Values from experiment

Experiments find that CaGa2Se4 (BaIn2Se4 type) has a unit cell of a = 21.06 Å, b = 21 Å, c = 12.66 Å.
Experiment gives LiNi0.5Mn0.3Co0.2O2 (R-3m, powder, α-NaFeO2 type) a unit cell of a = 2.87 Å, c = 14.242 Å.
Experiments find that Si (cubic, 1086 K) has a unit cell of a = 5.446 Å.
Experiment gives NbC (film, coating on diamond) a unit cell of a = 4.462 Å.